Values from experiment

composition, source, density [g/cm³]
"SiO2 (quartz, 298 K)", measured, 2.6
"Cu6Zn3As4S12 (R3, nowackiite, calculated from cell)", measured, 4.3
CoAs3 (skutterudite), measured, 6.5
"MnS (Fm-3m, NaCl structure)", measured, 4
"Na3.34Sr2.66InAs4 (hexagonal, calculated from X-ray cell, 200 K)", measured, 3.9
"CuHgSBr (orthorhombic, calculated from X-ray cell, 298 K)", measured, 6.6
MnSO4(H2O)2 (C2/c), measured, 2.5
Au0.622Ag0.378, measured, 16
Li3AlP2 (orthorhombic), measured, 1.9
"Ba3MgNb2O9 (P-3m1, 1:2 ordered hexagonal perovskite, theoretical density from lattice parameters)", measured, 6.2
Mg3Si4O10(OH)2 (talc), measured, 2.8
"Na4Ge2Se6(H2O)16 (monoclinic, calculated from X-ray cell)", measured, 2.3
"Pu (δ', body-centered tetragonal)", measured, 16
"YCo5 (P6/mmm, CaCu5 type, X-ray density)", measured, 7.6
"Y2PbS4 (orthorhombic, calculated from X-ray cell)", measured, 5
Pb21Cu20Cl42(OH)40 (cumengite), measured, 4.6
PaO2 (face-centred cubic), measured, 10
"Fe20Ni60B20 (amorphous, 298 K)", measured, 7.9
"K2Mn2(SO4)3 (P213, manganolangbeinite)", measured, 3
W (specific gravity relative to water at 4 C), measured, 19
"Mg6Cr2CO3(OH)16(H2O)4 (barbertonite, calculated from unit cell)", measured, 2.1
"Mg0.98Fe0.02SiO3 (enstatite, natural, 298 K)", measured, 3.2
Cr7S8, measured, 4.3
"CaO (lime, cubic)", measured, 3.4
"K10Zn4Ge4S17 (from X-ray cell, 153 K)", measured, 2.6
"BeO (P63mc, ceramic, wurtzite, 298 K)", measured, 3
"USi2 (P6/mmm, β, C32 type, from lattice constants)", measured, 9.3
Ca2Al2O5(H2O)8, measured, 1.9
"(NH4)3H(SO4)2 (letovicite, triclinic)", measured, 1.8
NH4Fe(SO4)2(H2O)12 (cubic), measured, 1.7
"Ti (α (hcp), 293 K)", measured, 4.5
CuFeS2, measured, 4.2